Reported measurements

Experiment gives Au2Bi a microindentation hardness of 386 kgf/mm².